- MgAl2O4 (Fd-3m, ceramic, spinel, 298 K): thermal conductivity (lab-measured) 25 W/(m K)
- Al2O3 (sapphire): thermal conductivity (lab-measured) 41 W/(m K)
- Al2O3 (sapphire, peak value, 35 K): thermal conductivity (lab-measured) 6000 W/(m K)
- V (300 K): thermal conductivity (lab-measured) 30 W/(m K)
- Nb (superconducting state; typical value, depends on purity and specimen size, 0.6 K): thermal conductivity (lab-measured) 1.5 W/(m K)
- Al6Si2O13 (mullite, 273 K): thermal conductivity (lab-measured) 5.9 W/(m K)
- Al2O3 (ceramic, 99.5% Al2O3 substrate, 293 K): thermal conductivity (lab-measured) 35 W/(m K)
- NbBe12 (1033 K): thermal conductivity (lab-measured) 30 W/(m K)
- UO2 (700 K): thermal conductivity (lab-measured) 5.2 W/(m K)
- Pd (293 K): thermal conductivity (lab-measured) 69 W/(m K)
- Ag0.9978Au0.0022 (77 K): thermal conductivity (lab-measured) 401 W/(m K)
- Ni: thermal conductivity (lab-measured) 85 W/(m K)
- Al6Si2O13 (Pbam, mullite, 1673 K): thermal conductivity (lab-measured) 3.5 W/(m K)
- KAl2(AlSi3O10)(OH)2 (muscovite, 298 K): thermal conductivity (lab-measured) 1.7 W/(m K)
- V (573 K): thermal conductivity (lab-measured) 34 W/(m K)
- Ni (573 K): thermal conductivity (lab-measured) 67 W/(m K)
- SiC (ceramic, alpha, sintered, >98 wt% SiC, bulk density 3.14-3.18 g/cm3, 873 K): thermal conductivity (lab-measured) 49 W/(m K)
- KH2PO4 (in the basal plane, 293 K): thermal conductivity (lab-measured) 1.8 W/(m K)
- MgO (ceramic, sintered, 0% porosity, 400 K): thermal conductivity (lab-measured) 36 W/(m K)
- Ca3Al2Si3O12 (polycrystal, grossularite garnet, 298 K): thermal conductivity (lab-measured) 5.5 W/(m K)
- Pt (83 K): thermal conductivity (lab-measured) 78 W/(m K)
- Pd (Fm-3m, fcc): thermal conductivity (lab-measured) 71 W/(m K)
- SiC (ceramic, pressureless sintered, 3.10 g/cm3): thermal conductivity (lab-measured) 77 W/(m K)
- LiNbO3 (trigonal, 298 K): thermal conductivity (lab-measured) 4.2 W/(m K)